Laboratory data

Experiment gives Mg (99.80% purity) a density of 1.74 g/cm³.